Values from experiment

composition & method & Curie temperature [K] \\
\hline
Nd3Co11B4 (P6/mmm) & experiment & 392 \\
Co2MnSi (Fm-3m, full Heusler) & experiment & 1014 \\
NdRu4P12 (Im-3, filled skutterudite) & experiment & 1.7 \\
SrRuO3 (film, tetragonal, compressively strained on (110) NdGaO3) & experiment & 155 \\
Mn3Pd5 (Cmmm, powder, orthorhombic, ferrimagnetic ordering temperature) & experiment & 540 \\
MnAs (P63/mmc, NiAs type) & experiment & 307 \\
Fe0.55Ni0.45 (fcc) & experiment & 750 \\
MnBi (P63/mmc, NiAs type, first-order transition with structural change, 15 K hysteresis) & experiment & 628 \\
NdMn2Ge2 & experiment & 336 \\
Gd2Fe14C (powder) & experiment & 630 \\
Sn0.95Co0.05O2 (dilute magnetic doping) & experiment & 650 \\
MnCoGe (Pnma, TiNiSi type) & experiment & 345 \\